{"formula": "MnAs0.6Sb0.4", "source": "experimental", "Curie temperature [K]": 225}
{"formula": "Gd (P63/mmc, hcp, ferromagnetic to paramagnetic)", "source": "experimental", "Curie temperature [K]": 293.2}